composition & method & size of the conduction band offset [meV] \\
\hline
In0.52Al0.48As (approximate, type II alignment, with InP) & experiment & 250 \\
In0.37Ga0.63As (strained InGaAs on InP, with InP) & experiment & 175 \\
Si0.5Ge0.5 (film, strained, on unstrained Si (y = 0), error 60 meV, with Si, Si0.5Ge0.5's edge is higher) & experiment & 30 \\
Zn0.86Cd0.14Se (with ZnSe) & experiment & 153 \\
GaAs (with Ga0.48Al0.52As, 77 K) & experiment & 242 \\
In0.53Ga0.47As (lattice matched, InP grown on InGaAs, with InP, InP's edge is higher) & experiment & 160 \\
InP (low temperature, 100 A single quantum well, with In0.53Ga0.47As, InP's edge is higher) & experiment & 219 \\
Si0.5Ge0.5 (film, strained, on Si0.75Ge0.25 buffer, error 60 meV, with Si, Si0.5Ge0.5's edge is higher) & experiment & 130 \\